Experiments find that Ni2CO3(OH)2 (at 589 nm, greatest principal value) has a refractive index of 1.78.

Experiment gives MgSO4(H2O)7 (at 718 nm, least principal value, 293 K) a refractive index of 1.4295.

Experiment gives KCl (at 436 nm, sylvite) a refractive index of 1.5046.

Experiments find that S (Fddd, at 535 nm, α, greatest principal value) has a refractive index of 2.2754.

Experiment gives Al2O3 (at 587.6 nm, ruby, ruby, 0.05 wt% Cr, along c, 295 K) a refractive index of 1.7601.

Experiment gives Na6Mg(SO4)4 (at 589 nm, least principal value) a refractive index of 1.4855.

Experiment gives TiO2 (film, ion-beam sputtered) a refractive index of 2.39.

Experiments find that Cs3Cu2Sr(CNS)7 (at 589 nm, in the basal plane) has a refractive index of 1.8535.

Experiments find that Na4B10O17(H2O)7 (at 589 nm, ezcurrite, greatest principal value) has a refractive index of 1.529.

Experiments find that K2Fe(SO4)2(H2O)6 (at 589 nm, middle principal value) has a refractive index of 1.4821.

Experiment gives (NH4)2HPO4 (at 589 nm, anisotropic crystal) a refractive index of 1.52.

Experiments find that ZrSiO4 (at 589 nm, beccarite (zircon variety), biaxial variety of zircon, least principal value) has a refractive index of 1.9272.

Experiments find that Zn2SiO4 (at 589 nm, willemite, natural crystal, 1.33% impurities, along c) has a refractive index of 1.719.

Experiments find that CuAl4(SO4)(OH)12(H2O)3 (at 589 nm, chalcoalumite, least principal value) has a refractive index of 1.523.

Experiment gives BaSO4 (Pnma, powder, barite, mean index, commercial mineral filler) a refractive index of 1.64.

Experiment gives Ca2ZnSi2O7 (at 589 nm, hardystonite, along c) a refractive index of 1.6624.

Experiment gives FeTiO3 (R-3, at 589 nm, ilmenite, in the basal plane) a refractive index of 2.7.

Experiments find that Na2SiO3(H2O)6 (at 589 nm, greatest principal value) has a refractive index of 1.495.

Experiments find that Mn3Al2(SiO4)3 (Ia-3d, at 589 nm, spessartine) has a refractive index of 1.799.

Experiments find that Ca(UO2)2Si6O15(H2O)5 (P2/c, at 589 nm, haiweeite, Bad Gastein specimen, greatest principal value) has a refractive index of 1.582.

Experiment gives CdTe (film, sputtered film, middle of transparent range) a refractive index of 2.7.

Experiment gives BaB2O4 (at 702 nm, in the basal plane) a refractive index of 1.6648.

Experiment gives GeO2 (P42/mnm, tetragonal, rutile) a refractive index of 2.05.

Experiments find that SiO2 (amorphous, film, at 900 nm, rf-sputtered) has a refractive index of 1.47.